Laboratory data

Measurements on Be3N2 (Ia-3, D5_3 (bixbyite type)) yield a unit cell of a = 8.13 Å. By experiment, one obtains for LaFe7Al6 (Fm-3c, NaZn13 type, approximate composition, end of homogeneity range) a unit cell of a = 11.83 Å. Measurements on CrB2 (ceramic, 298 K) yield a unit cell of a = 2.974 Å, c = 3.071 Å. By experiment, one obtains for CaAl2Si4O12(H2O)6 (R-3m, chabazite) a unit cell of c = 15.06 Å. By experiment, one obtains for Er2SnSe4 (hexagonal) a unit cell of a = 12.76 Å, c = 14.54 Å. Measurements on Sr2CrSbO6 (double perovskite) yield a unit cell of a = 5.576 Å, c = 7.847 Å. By experiment, one obtains for Se (trigonal (A8)) a unit cell of a = 4.364 Å, c = 4.959 Å. Measurements on Ba1.93Ca0.46K0.07Al4.66Si11.29O32(H2O)11.83 (harmotome) yield a unit cell of a = 9.879 Å, b = 14.139 Å, c = 8.693 Å. By experiment, one obtains for MgSO4(H2O) (kieserite) a unit cell of a = 6.89 Å, b = 7.61 Å, c = 7.53 Å. By experiment, one obtains for CdUO4 (powder, β, orthorhombic Cmmm) a unit cell of a = 7.023 Å, b = 6.849 Å, c = 3.514 Å. By experiment, one obtains for YB4 (P4/mbm, tetragonal) a unit cell of a = 7.11 Å, c = 4.019 Å. Measurements on Mg3Bi2 (P-3m1, α (low-temperature), La2O3 type) yield a unit cell of a = 4.675 Å, c = 7.416 Å. By experiment, one obtains for K2SiF6 (Fm-3m, hieratite) a unit cell of a = 8.133 Å. By experiment, one obtains for BaFI (P4/nmm, PbFCl type) a unit cell of a = 4.66 Å. Measurements on Sm0.7Tm0.3S (film) yield a unit cell of a = 5.86 Å. By experiment, one obtains for Mg2SiO4 (forsterite) a unit cell of a = 4.77 Å, b = 10.26 Å, c = 5.99 Å. By experiment, one obtains for Al2Be3Si6O18 (beryl, emerald variety) a unit cell of a = 9.21 Å, c = 9.17 Å. By experiment, one obtains for Fe2.1Si0.9O4 (Fd-3m, spinel) a unit cell of a = 8.246 Å. Measurements on V2H (I41/amd, β1, tetragonal) yield a unit cell of a = 6.035 Å. Measurements on SrAl3(PO4)(SO4)(OH)6 (svanbergite, hexagonal setting) yield a unit cell of a = 6.96 Å. Measurements on LiAg (Pm-3m, CsCl type) yield a unit cell of a = 3.168 Å. By experiment, one obtains for Ru (hcp) a unit cell of a = 2.7 Å, c = 4.28 Å. Measurements on BaMg2Al2(PO4)3(OH)3 (penikisite) yield a unit cell of a = 8.999 Å, b = 12.069 Å, c = 4.921 Å. Measurements on Zn (film, in cold-sprayed Cu-Zn coating, 360 C air) yield a unit cell of a = 2.666 Å, c = 4.944 Å.